According to lab measurements, Cs3NdI6 has a heat of fusion of 48 kJ/mol. According to lab measurements, KOH (crI) has a heat of fusion of 9.4 kJ/mol. In the laboratory, InBr shows a heat of fusion of 24 kJ/mol. In the laboratory, Sn (white) shows a heat of fusion of 7.2 kJ/mol. In the laboratory, Pb shows a heat of fusion of 4.8 kJ/mol. In the laboratory, CaAl4 shows a heat of fusion of 79 kJ/mol. According to lab measurements, N2O4 (solid) has a heat of fusion of 15 kJ/mol. According to lab measurements, Zn has a heat of fusion of 7.3 kJ/mol. In the laboratory, NH4Al(SO4)2(H2O)12 (congruent melting) shows a heat of fusion of 103 kJ/mol. According to lab measurements, Li3AlF6 (epsilon) has a heat of fusion of 86 kJ/mol. According to lab measurements, TaCl5 has a heat of fusion of 42 kJ/mol. In the laboratory, Ni2Si shows a heat of fusion of 50 kJ/mol.